[experimental] Bi2O3 (mean over 20-100 C, 293 to 373 K): heat capacity = 110 J/(mol K)
[experimental] Bi (mean 0-100 C, 273 to 373 K): heat capacity = 27 J/(mol K)
[experimental] BeAl2O4 (chrysoberyl, 298.15 K): heat capacity = 105 J/(mol K)
[experimental] Si (labelled c_v in source, 293 K): heat capacity = 20 J/(mol K)
[experimental] UO2Cl2 (298.15 K): heat capacity = 108 J/(mol K)
[experimental] PbO (yellow, 298 K): heat capacity = 46 J/(mol K)
[experimental] HfO2 (298.15 K): heat capacity = 60 J/(mol K)
[experimental] Cu6Sn5 (298 K): heat capacity = 278 J/(mol K)
[experimental] PuO2 (298.15 K): heat capacity = 66 J/(mol K)
[experimental] Ga: heat capacity = 26 J/(mol K)
[experimental] Ta (293 K): heat capacity = 26 J/(mol K)
[experimental] Li (Im-3m, bcc): heat capacity = 25 J/(mol K)
[experimental] GaN (P63mc, wurtzite, 300 K): heat capacity = 38 J/(mol K)
[experimental] SiC (CVD material): heat capacity = 28 J/(mol K)
[experimental] TaB2.11 (polycrystal, zone-refined, single phase, 299.73 K): heat capacity = 50 J/(mol K)
[experimental] B (298 K): heat capacity = 11 J/(mol K)
[experimental] W (298 K): heat capacity = 24 J/(mol K)
[experimental] Al (listed as cv, with cp - cv neglected, 298 K): heat capacity = 24 J/(mol K)
[experimental] U0.8Pu0.2N (Fm-3m, rock-salt, 298 K): heat capacity = 49 J/(mol K)
[experimental] Au (commercial high purity, 298 K): heat capacity = 26 J/(mol K)
[experimental] Cr (bulk, 300 K): heat capacity = 23 J/(mol K)
[experimental] ZrF4 (monoclinic, 298 K): heat capacity = 104 J/(mol K)
[experimental] ThO2 (298 K): heat capacity = 62 J/(mol K)
[experimental] Bi (273 to 373 K): heat capacity = 26 J/(mol K)
[experimental] Bi (cast, pure, 291 K): heat capacity = 26 J/(mol K)
[experimental] NaVO3: heat capacity = 98 J/(mol K)
[experimental] AgI (291 K): heat capacity = 50 J/(mol K)
[experimental] GeO2 (P3121, trigonal, C8 type, 298 K): heat capacity = 52 J/(mol K)
[experimental] Pd (fcc): heat capacity = 26 J/(mol K)
[experimental] NaAl2(AlSi3O10)(OH)2 (paragonite, 298.15 K): heat capacity = 322 J/(mol K)
[experimental] Ru (293 K): heat capacity = 24 J/(mol K)
[experimental] Mn (mean over the temperature range, 293 to 373 K): heat capacity = 28 J/(mol K)